Experimental results

PbSe (Fm-3m, NaCl type, direct, at L, 77 K) by measurement -> band gap 0.17 eV
BeO (P63mc, wurtzite, approximate value) by measurement -> band gap 10.5 eV
C60 by measurement -> band gap 2.1 eV
WO3 (varies somewhat with preparation of electrode material) by measurement -> band gap 2.7 eV